According to lab measurements, CsCrCl3 (α, shorter of two Cr-Cl distances, dynamically averaged, for Cr-Cl) has a bond length of 2.42 Å.
According to lab measurements, MnCl2 (for Mn-Cl) has a bond length of 2.59 Å.
According to lab measurements, Li11Ge6 (Cmcm, shortest, within 5-membered Ge rings, for Ge-Ge) has a bond length of 2.48 Å.
According to lab measurements, Ag3NSeO3 (R3c, α, for Se-O) has a bond length of 1.65 Å.
In the laboratory, Cd2Ge7O16 (P-4b2, mean, 6-coordinated Cd, for Cd-O) shows a bond length of 2.36 Å.
According to lab measurements, K2NaCrF6 (for Cr-F) has a bond length of 1.93 Å.
According to lab measurements, Gd4.67(SiO4)3O (P63/m, apatite type, P63/m, average over 7-coordinate Gd1 site, for Gd-O) has a bond length of 2.41 Å.
According to lab measurements, Cs2Pt(CN)4Cl0.30 (I4/mcm, for Pt-Pt, 298 K) has a bond length of 2.859 Å.
In the laboratory, Rb2Cu(SO4)2(H2O)6 (Tutton salt, Cu-O(8), long axial bond, for Cu-O, 77 K) shows a bond length of 2.317 Å.
In the laboratory, La0.8Ca0.2Cr0.9Co0.1O3 (La-O2 bond, for La-O) shows a bond length of 2.481 Å.
In the laboratory, Y2SiO5 (C2/c, monoclinic, mean over 6-coordinated Y(II) site, for Y-O) shows a bond length of 2.252 Å.
According to lab measurements, ThCu2Si2 (I4/mmm, ThCr2Si2 type, for Si-Si) has a bond length of 2.39 Å.
In the laboratory, Cs (bcc, for Cs-Cs, 92 K) shows a bond length of 5.24 Å.
In the laboratory, Li2Se (antifluorite, for Li-Se) shows a bond length of 2.6 Å.
According to lab measurements, Ne (cF4, for Ne-Ne, 4.2 K) has a bond length of 3.155 Å.
According to lab measurements, ZnTe (zincblende, for Zn-Te) has a bond length of 2.64 Å.
According to lab measurements, KAlSi3O8 (microcline, mean of 8 K-O, for K-O) has a bond length of 2.93 Å.
According to lab measurements, NH4ClO2 (solid, for Cl-O) has a bond length of 1.57 Å.
In the laboratory, OsS2 (for Os-S) shows a bond length of 2.37 Å.
In the laboratory, CrCl2 (rutile type, the other two bonds of the octahedron, for Cr-Cl) shows a bond length of 2.903 Å.
According to lab measurements, Cs2(Co(H2O)6)3(HPO3)4 (C2/m, mean over the coordination polyhedron, for Cs-O) has a bond length of 3.456 Å.
In the laboratory, SO3 (α (ice-like), bridging oxygen, for S-O) shows a bond length of 1.6 Å.
According to lab measurements, TiFe2O4 (Fd-3m, spinel, tetrahedral site, for Fe-O) has a bond length of 2.011 Å.
In the laboratory, H3PO3 (Pna21, P-OH single bond, for P-O) shows a bond length of 1.55 Å.